Measurements on Cs2RbNdF7 (for Nd) yield an effective paramagnetic moment of 3.14 μB.

By experiment, one obtains for K2BaCo(NO2)6 (for Co, 90 K) an effective paramagnetic moment of 1.74 μB.

By experiment, one obtains for KO2 (V, per O2- molecular ion, for O) an effective paramagnetic moment of 1.93 μB.

Measurements on V5O9 (above the metal-insulator transition, for V) yield an effective paramagnetic moment of 2.13 μB.

Measurements on GdBrH2 (for Gd) yield an effective paramagnetic moment of 7.9 μB.

Measurements on V7O13 (paramagnetic state, for V) yield an effective paramagnetic moment of 2.04 μB.

By experiment, one obtains for Tb (Curie-Weiss above 240 K, for Tb) an effective paramagnetic moment of 9.77 μB.

Measurements on Ca2CrO4Cl (for Cr) yield an effective paramagnetic moment of 1.7 μB.